Values from experiment

C (Fd-3m, at 441 nm, diamond) | experimental | refractive index 2.4478
Nb2O5 (amorphous, film, sputtered film, visible range) | experimental | refractive index 2.2
Al3(OH)3(PO4)2(H2O)5 (at 589 nm, wavellite, greatest principal value) | experimental | refractive index 1.545
Li2SO4(H2O) (at 365 nm, least principal value, 298 K) | experimental | refractive index 1.4771